Reported measurements

- CsRh(SO4)2(H2O)12 (at 670.8 nm, alum): refractive index (lab-measured) 1.5
- NaNO3 (at 589 nm, trigonal, along c, 298 K): refractive index (lab-measured) 1.3